Measured properties

Researchers measured Si (double donor, interstitial, activation energy, for Hf) and found that its defect level above the valence band is 0.32 eV. When Si (acceptor, lower level, -/0 transition, for Zn) is measured, the defect level above the valence band is 0.31 eV. When Ge (singly ionized level, for Cu) is measured, the defect level above the valence band is 0.044 eV. When GaP (acceptor, neutral to singly ionized (0/-), substitutional Ga site, for Ni) is measured, the defect level above the valence band is 0.5 eV. Researchers measured GaP (A center, thermal energy, for Cu, 0 K) and found that its defect level above the valence band is 0.5 eV. Researchers measured Si (acceptor, PtHx, for Pt-H complex) and found that its defect level above the valence band is 0.31 eV. When SiC (acceptor, optical activation energy, approximate, for B) is measured, the defect level above the valence band is 0.7 eV. When GaP (acceptor, neutral to singly ionized, substitutional metal site, for Cr) is measured, the defect level above the valence band is 1.13 eV. When GaAs (Cu-related acceptor, for Cu) is measured, the defect level above the valence band is 0.156 eV. When InP (level attributed to Cu- ion, in Cr-doped samples, for Cu) is measured, the defect level above the valence band is 0.33 eV. When GaAs (acceptor, for Zn) is measured, the defect level above the valence band is 0.031 eV. When Ge (donor level, for Au) is measured, the defect level above the valence band is 0.043 eV. Researchers measured Ge (first of two acceptor levels, for vacancy-phosphorus pair) and found that its defect level above the valence band is 0.31 eV. Researchers measured C (film, diamond, neutral Si-V, optical threshold, for silicon-vacancy complex) and found that its defect level above the valence band is 2.5 eV. Researchers measured GaN (C on N site, yellow luminescence band (2.1 eV), for C) and found that its defect level above the valence band is 0.9 eV. When Si (deep level of the centre with the 1.014 eV luminescence line, for Cu pair (interstitial Cu-substitutional Cu)) is measured, the defect level above the valence band is 0.1 eV. When Si (donor (0/+), interstitial Fe-substitutional Al, <111> pair, for Fe-Al pair) is measured, the defect level above the valence band is 0.2 eV. Researchers measured SiC (R3m, 15R, acceptor, one of inequivalent lattice sites, for Ga) and found that its defect level above the valence band is 0.3 eV. Researchers measured GaAs (acceptor (-/0), substitutional on cation site, for Ti) and found that its defect level above the valence band is 1.29 eV. Researchers measured Ge (substitutional, single acceptor 0/-, p-type, for Ni) and found that its defect level above the valence band is 0.217 eV. Researchers measured Si (donor, interstitial-substitutional pair, activation energy, for VZn pair (vanadium-zinc)) and found that its defect level above the valence band is 0.29 eV. When SiC (P63mc, 6H, acceptor, first level, thermal ionisation, for Be) is measured, the defect level above the valence band is 0.4 eV. Researchers measured ZnO (deep acceptor, (0/-1) transition, N on O site, for N) and found that its defect level above the valence band is 1.6 eV. When InP (hole trap, for Fe) is measured, the defect level above the valence band is 0.7 eV. Researchers measured Ge (donor, lowest Au level, for Au) and found that its defect level above the valence band is 0.04 eV. Researchers measured Ge (first level of double acceptor, substitutional, for Fe) and found that its defect level above the valence band is 0.34 eV. When Ge (acceptor, substitutional, ionization energy, for Ga) is measured, the defect level above the valence band is 0.011 eV. When Ge (substitutional, acceptor 0/-, apparent activation energy, for Cr) is measured, the defect level above the valence band is 0.042 eV. When CdTe (singly ionised V_Te+, for Te vacancy) is measured, the defect level above the valence band is 0.2 eV. Researchers measured GaAs (for Ga antisite) and found that its defect level above the valence band is 0.23 eV. Researchers measured Ge (shallow dislocation level, for dislocation) and found that its defect level above the valence band is 0.1 eV. Researchers measured SiC (P63mc, 6H, deep B acceptor, B-implanted Al-doped epitaxial layer, for B) and found that its defect level above the valence band is 0.58 eV.